As measured, Al6Si2O13 (ceramic, dense, fine-grained, typical value, 773 K) is found to have a thermal conductivity of 4.5 W/(m K).
Ge (cubic, 298 K) was studied experimentally, and its thermal conductivity equals 62.8 W/(m K).
As measured, Au (293 K) is found to have a thermal conductivity of 297.2 W/(m K).
Si3N4 (ceramic, commercial roll ceramic, FCT FSN 10, 298 K) was studied experimentally, and its thermal conductivity equals 30 W/(m K).
As measured, TiO2 (P42/mnm, rutile, 377 K) is found to have a thermal conductivity of 5.19 W/(m K).
Bi2Te3 (n-type, 348 K) was studied experimentally, and its thermal conductivity equals 0.872 W/(m K).
As measured, YbB6 (ceramic, lattice part, total minus Wiedemann-Franz electronic part, hot-pressed, 298 K) is found to have a thermal conductivity of 10.9 W/(m K).
TiO2 (ceramic, corrected to zero porosity, 873 K) was studied experimentally, and its thermal conductivity equals 3.617 W/(m K).
SiC (ceramic, substrate ceramic) was studied experimentally, and its thermal conductivity equals 250 W/(m K).
As measured, SiO2 (low quartz (β-quartz in source's naming), in the basal plane, 273 K) is found to have a thermal conductivity of 7.21 W/(m K).
H2 (solid, solid, para with 0.5% ortho, 6 K) was studied experimentally, and its thermal conductivity equals 30 W/(m K).
Ge (1200 K) was studied experimentally, and its thermal conductivity equals 17.4 W/(m K).
As measured, Ni (293 K) is found to have a thermal conductivity of 90.01 W/(m K).
ZnSb (p-type, 300 K) was studied experimentally, and its thermal conductivity equals 3.7 W/(m K).
LaPO4 (P21/c, ceramic, monazite, corrected to full density, 1273 K) was studied experimentally, and its thermal conductivity equals 1.3 W/(m K).
(Sm0.5La0.5)2Zr2O7 (ceramic, pyrochlore, average over temperature) was studied experimentally, and its thermal conductivity equals 1.45 W/(m K).
SiO2 (amorphous, film, sputtered, 580 nm thick, 2220 kg/m3, 300 K) was studied experimentally, and its thermal conductivity equals 0.95 W/(m K).
As measured, Si3N4 (ceramic, gas-pressure sintered with 5 mol% MgO + 4 mol% Y2O3) is found to have a thermal conductivity of 85.96 W/(m K).
Pt0.44Rh0.56 (1000 K) was studied experimentally, and its thermal conductivity equals 69 W/(m K).
SiC (ceramic, sintered, 94% dense, 290 K) was studied experimentally, and its thermal conductivity equals 31.9 W/(m K).
Pt (73 K) was studied experimentally, and its thermal conductivity equals 77.9 W/(m K).
As measured, Sn (listed for metal coatings, 298 K) is found to have a thermal conductivity of 66.6 W/(m K).
As measured, C (graphite, pyrolytic graphite, along c, 298 K) is found to have a thermal conductivity of 13 W/(m K).
Si3N4 (ceramic, sintered 1900 °C 12 h, Y2O3 + MgO additives, 298 K) was studied experimentally, and its thermal conductivity equals 96 W/(m K).